{"formula": "CuInSe2 (I-42d, chalcopyrite, effective barrier height, with Mo)", "source": "measured", "Schottky barrier for holes [eV]": 0.8}
{"formula": "GaN (p-type, chemically cleaned, air-exposed, with Au)", "source": "measured", "Schottky barrier for holes [eV]": 1.9}
{"formula": "SiC (P63mc, 6H, p-type, with Al)", "source": "measured", "Schottky barrier for holes [eV]": 1.36}
{"formula": "AlSb (p-type)", "source": "measured", "Schottky barrier for holes [eV]": 0.55}
{"formula": "CdTe (with Cd)", "source": "measured", "Schottky barrier for holes [eV]": 1.18}
{"formula": "Si (p-type, reference diode, with Ag)", "source": "measured", "Schottky barrier for holes [eV]": 0.55}
{"formula": "Si (p-type, with Hf)", "source": "measured", "Schottky barrier for holes [eV]": 0.63}
{"formula": "GaAs (vacuum cleaved, with Al, 77 K)", "source": "measured", "Schottky barrier for holes [eV]": 0.61}
{"formula": "GaAs (5e+16 carriers per cm³, p-type, contact baked at 90-120 C only, residual native oxide at interface, with Zn)", "source": "measured", "Schottky barrier for holes [eV]": 0.63}
{"formula": "GaSb (Fermi level above valence maximum at interface, from Schottky barrier data, with Au)", "source": "measured", "Schottky barrier for holes [eV]": 0.07}
{"formula": "SiC (P63mc, 6H, p-type, with W, 473 K)", "source": "measured", "Schottky barrier for holes [eV]": 1.67}
{"formula": "WSe2 (6 nm thick flake, extracted assuming 1.3 eV gap, with Ni)", "source": "measured", "Schottky barrier for holes [eV]": 0.76}
{"formula": "ZrO2 ((001) face, yttria-stabilised substrate, no interlayer, with Ni)", "source": "measured", "Schottky barrier for holes [eV]": 2.6}
{"formula": "SiC (P63mc, (0001) face, 4H, p-type, contact annealed at 500 C, with Ti0.58W0.42)", "source": "measured", "Schottky barrier for holes [eV]": 1.91}
{"formula": "InP (p-type, vacuum-cleaved surface, with Au, 300 K)", "source": "measured", "Schottky barrier for holes [eV]": 0.76}
{"formula": "GaAs (p-type, with Ag)", "source": "measured", "Schottky barrier for holes [eV]": 0.5}
{"formula": "GaAs ((100) face, p-type, with Fe)", "source": "measured", "Schottky barrier for holes [eV]": 0.6}
{"formula": "InP (p-type, in hydrogen atmosphere, with Rh)", "source": "measured", "Schottky barrier for holes [eV]": 0.82}
{"formula": "Si ((111) face, epitaxial MBE silicide film, Si-deficient ErSi2-x, with ErSi2, 300 K)", "source": "measured", "Schottky barrier for holes [eV]": 0.73}
{"formula": "GaAs (typical value, clean interface, zero field, with Au, 300 K)", "source": "measured", "Schottky barrier for holes [eV]": 0.42}
{"formula": "InP ((110) face, p-type, atomically clean surface, with Au, 300 K)", "source": "measured", "Schottky barrier for holes [eV]": 0.76}